Reported measurements

MgSiO3 (Pbca, at 589 nm, enstatite (orthorhombic), least principal value) by measurement -> refractive index 1.647
Si3N4 (amorphous, at 206.6 nm, noncrystalline) by measurement -> refractive index 2.541
CaFeSi2O6 (at 589 nm, hedenbergite, middle principal value) by measurement -> refractive index 1.7318
PbCO3 (Pnma, at 636.4 nm, cerussite, least principal value) by measurement -> refractive index 1.7928
Al2O3 (at 5000 nm) by measurement -> refractive index 1.61
Sr2AlF5CO3 (at 589 nm, stenonite, monoclinic, single value) by measurement -> refractive index 1.527
FeAsO4(H2O)2 (at 589 nm, scorodite, natural crystal, Tsumeb, least principal value) by measurement -> refractive index 1.785
Al2O3 (within 550-650 nm, in the basal plane) by measurement -> refractive index 1.768
ZnSe (300 K) by measurement -> refractive index 2.3
LiNbO3 (at 325 nm, Li-rich, Li/Nb = 0.996, vapour transport equilibrated, in the basal plane, 298 K) by measurement -> refractive index 2.636
Cs2Ce(SO4)3(H2O) (P21/c, monoclinic, greatest principal value) by measurement -> refractive index 1.706
ZnO (at 450 nm) by measurement -> refractive index 2.11
SrTiO3 (visible light) by measurement -> refractive index 2.41
H2O (at 589 nm, hexagonal ice, higher of the two principal indices) by measurement -> refractive index 1.3104
BN (at 1.22e+06 nm, millimetre-wave) by measurement -> refractive index 2.07
NaCl (at 656.3 nm, rock salt) by measurement -> refractive index 1.5407